H2 (solid, normal hydrogen, 5 K) by measurement -> thermal conductivity 0.4 W/(m K)
Cu by measurement -> thermal conductivity 373.56 W/(m K)
B (polycrystal, 600 K) by measurement -> thermal conductivity 11 W/(m K)
Be3Al2Si6O18 (P6/mcc, beryl, natural aquamarine, along a, 422 K) by measurement -> thermal conductivity 4.36 W/(m K)